Experimental results

[measured] SiO2 (amorphous, 273 to 303 K): linear thermal expansion coefficient = 0.42 10⁻⁶/K
[measured] Hf (293 to 473 K): linear thermal expansion coefficient = 5.19 10⁻⁶/K
[measured] Te (hexagonal, along c): linear thermal expansion coefficient = -1.7 10⁻⁶/K
[measured] Cu (20 K): linear thermal expansion coefficient = 0.26 10⁻⁶/K
[measured] NiCr2O4 (spinel, mean value): linear thermal expansion coefficient = 7.3 10⁻⁶/K
[measured] BeO (ceramic, 99.5% pure, 293 to 473 K): linear thermal expansion coefficient = 5.8 10⁻⁶/K
[measured] Al2O3(H2O)3 (α, along perpendicular to (100), 298 to 373 K): linear thermal expansion coefficient = 13.1 10⁻⁶/K
[measured] ZrC (298 to 2273 K): linear thermal expansion coefficient = 7.65 10⁻⁶/K
[measured] Zn (298 K): linear thermal expansion coefficient = 34.2 10⁻⁶/K
[measured] Cu (polycrystal, hard drawn, electrical conductor grade): linear thermal expansion coefficient = 17 10⁻⁶/K
[measured] MoBe12 (mean, 80-1800 F, 300 to 1255 K): linear thermal expansion coefficient = 15.1 10⁻⁶/K
[measured] Gd (hexagonal, along c, 298 K): linear thermal expansion coefficient = -75.7 10⁻⁶/K
[measured] NbC (293 to 1373 K): linear thermal expansion coefficient = 6.65 10⁻⁶/K
[measured] Ca12Al14O33 (273 to 1073 K): linear thermal expansion coefficient = 7.4 10⁻⁶/K
[measured] MgO (1250 K): linear thermal expansion coefficient = 15.6 10⁻⁶/K
[measured] LaCrO3 (undoped): linear thermal expansion coefficient = 9.5 10⁻⁶/K
[measured] Ca2Th(Si8O20) (tetragonal, along a, 873 K): linear thermal expansion coefficient = 1.5 10⁻⁶/K
[measured] SrFeSn(PO4)3 (powder, NZP type, along c, 298 to 1073 K): linear thermal expansion coefficient = 0.56 10⁻⁶/K
[measured] Zn (polycrystal, chill-cast, mean over range, 293 to 373 K): linear thermal expansion coefficient = 30.7 10⁻⁶/K
[measured] InN (in the basal plane, 190 K): linear thermal expansion coefficient = 3.4 10⁻⁶/K
[measured] Yb2O3 (Ia-3, C-type rare earth, approximate common value for several sesquioxides, 298 to 933 K): linear thermal expansion coefficient = 8.1 10⁻⁶/K
[measured] BeTe (F-43m, zinc blende, 300 K): linear thermal expansion coefficient = 7.66 10⁻⁶/K
[measured] Pt (400 K): linear thermal expansion coefficient = 9.2 10⁻⁶/K
[measured] Cu (soft, pure, 298 K): linear thermal expansion coefficient = 17.6 10⁻⁶/K